Reported measurements

compound, source, band gap [eV]
"SnS (Pnma, herzenbergite, indirect)", experimental, 1.1
"YbTe (Fm-3m, rock salt)", experimental, 1.8
"PbTe (Fm-3m, NaCl type, direct, at L point, 300 K)", experimental, 0.31
"InAs (F-43m, zincblende, direct, 0 K)", experimental, 0.41
"TiO2 (P42/mnm, powder, rutile, catalyst powder, 3 m2/g)", experimental, 3.09
"GaP (X valley, 300 K)", experimental, 2.27
LiMgBi (antifluorite type), experimental, 0.4
SrTiO3 (Al-doped), experimental, 3.2
"AgGaGe2S6 (orthorhombic, after annealing)", experimental, 2.89
ZnO (Al-doped), experimental, 3.3
"AlSb (zincblende, indirect, 300 K)", experimental, 1.61
Ba8Sn4S15 (orthorhombic), experimental, 2.31